Measured properties

- Mg (P63/mmc, hcp, mean over 0-100 C, 273 to 373 K): heat capacity (experimental) 25.03 J/(mol K)
- ZnSe (F-43m, zincblende, Cr2+-doped laser crystal): heat capacity (experimental) 50.2 J/(mol K)
- CdSe (P63mc, wurtzite, 298 K): heat capacity (experimental) 49.6 J/(mol K)
- CsBr (298 K): heat capacity (experimental) 52.93 J/(mol K)
- Ce (fcc, 298 K): heat capacity (experimental) 27 J/(mol K)
- Cr (at STP): heat capacity (experimental) 23.9 J/(mol K)
- Ho (hexagonal close packed, 298 K): heat capacity (experimental) 27.2 J/(mol K)
- Au (fcc, 298 K): heat capacity (experimental) 25.37 J/(mol K)
- Ce (293 K): heat capacity (experimental) 25.8 J/(mol K)
- MoO2 (300 K): heat capacity (experimental) 57.39 J/(mol K)
- MgF2: heat capacity (experimental) 62.7 J/(mol K)
- NaNO3 (α, 298 K): heat capacity (experimental) 93.05 J/(mol K)